Experimental results

According to lab measurements, LaNi3B (298 K) has a unit cell of a = 4.97 Å, b = 7.13 Å, c = 8.3 Å.